- Tl2Ba2CaCu2O8 (film, Tl-2212, c-axis oriented film on YSZ, oxygen content not determined): superconducting temperature (experimental) 104 K
- YBa2Cu3O6.6: superconducting temperature (experimental) 50 K
- Nb2PdS5 (C2/m, polycrystal, approximate, resistive drop): superconducting temperature (experimental) 6 K
- Y2Ba4Cu7O15 (powder): superconducting temperature (experimental) 95 K
- Bi2Sr2CaCu2O8 (orthorhombic): superconducting temperature (experimental) 81 K
- EuFeAsO0.85F0.15 (P4/nmm, ZrCuSiAs type): superconducting temperature (experimental) 11 K
- YBa2Cu3O7 (overdoped, oxygen content 7-delta): superconducting temperature (experimental) 86 K
- HgBa2Ca2Cu3O8 (Hg-1223): superconducting temperature (experimental) 135 K
- Pb0.18Bi0.82 (metastable intermediate phase, transformation at 90 K): superconducting temperature (experimental) 6.5 K
- La2CuO4 (after plasma oxidation): superconducting temperature (experimental) 40 K
- GdMo6Se8 (zero applied field): superconducting temperature (experimental) 5.8 K
- MoN (Fm-3m, NaCl type): superconducting temperature (experimental) 5 K
- Pb (film, 3720 Å getter-sputtered film, deposited at -195 C): superconducting temperature (experimental) 7.3 K
- Nb0.975Sn0.025 (arc-melted, homogenized at 1200 C): superconducting temperature (experimental) 6.8 K
- NbSe2 (2H): superconducting temperature (experimental) 7.1 K
- HgBa2Ca2Cu3O8 (1223): superconducting temperature (experimental) 135 K
- SrTiO3 (La-doped n-type, partly 18O-substituted, highest value): superconducting temperature (experimental) 0.6 K
- KC6: superconducting temperature (experimental) 1.5 K
- ScIr2 (Fd-3m, C15): superconducting temperature (experimental) 2.46 K
- V3Si (Pm-3n, A15, crystal without tetragonal distortion down to 1.9 K): superconducting temperature (experimental) 17 K
- TlBa2Ca2Cu3O9 (P4/mmm, polycrystal, Tl-1223, tetragonal, diamagnetic onset, sol-gel precursor made at 915 C, oxygen content not determined): superconducting temperature (experimental) 120 K
- Be (film, ion-beam sputtered, 21 nm thick, transition midpoint): superconducting temperature (experimental) 5.8 K
- Gd0.2PbMo6S8: superconducting temperature (experimental) 14 K
- TaN: superconducting temperature (experimental) 13 K
- YBa1.5K0.5Cu3O6.5: superconducting temperature (experimental) 88 K
- Tl2Ba0.6Sr1.4CaCu2O8 (onset): superconducting temperature (experimental) 72 K
- In (EPT-76 assigned reference temperature): superconducting temperature (experimental) 3.4145 K
- YBa2Cu3O7 (film, epitaxial on NdGaO3, Y:Ba:Cu 1:1.6:1.4 in precursor solution): superconducting temperature (experimental) 89.8 K
- Nb3Ga (highest value, near ideal stoichiometry): superconducting temperature (experimental) 20.3 K
- YBa2Cu3O6.9 (orthorhombic distorted perovskite, zero resistance, single-phase sample): superconducting temperature (experimental) 91 K
- ErBa2Cu3O6.9 (ceramic, 123, zero resistance): superconducting temperature (experimental) 92 K
- YBa2Cu3O7 (film, undoped 200 nm epitaxial film on MgO(100)): superconducting temperature (experimental) 86.9 K